- NbSe3 (along chain axis, 298 K): Young's modulus (lab-measured) 250 GPa
- Al2O3 (ceramic, 293 K): Young's modulus (lab-measured) 382 GPa
- Ti: Young's modulus (lab-measured) 110 GPa
- SiC (ceramic, 6H, 15R and 3C mixture, commercial pressure-densified SiC-N, mixed polytypes): Young's modulus (lab-measured) 452 GPa
- Sc2O3 (1073 K): Young's modulus (lab-measured) 170 GPa
- Au (approximate average for bulk gold): Young's modulus (lab-measured) 80 GPa
- Ni (polycrystal, wrought): Young's modulus (lab-measured) 205.94 GPa
- Al2O3 (R-3c, sapphire, 300 K): Young's modulus (lab-measured) 393 GPa